Values from experiment

compound & method & unit cell \\
\hline
KZnF3 (cubic) & experiment & a = 4.058 Å \\